{"formula": "SrNb2O6 (powder)", "source": "experimental", "unit cell": "a = 7.721 Å, b = 5.593 Å, c = 10.982 Å"}
{"formula": "Ni3Al (Pm-3m, L1_2 (γ'), stoichiometric, 298 K)", "source": "experimental", "unit cell": "a = 3.57 Å"}
{"formula": "Au2AlTi (Pm-3m, CsCl type, annealed at 500 C, quenched)", "source": "experimental", "unit cell": "a = 3.198 Å"}
{"formula": "LiTi2O4 (Fd-3m, spinel, 300 K)", "source": "experimental", "unit cell": "a = 8.405 Å"}